Values from experiment

composition, source, refractive index
"ZnTe (infrared, typical value in transparent range)", measured, 2.7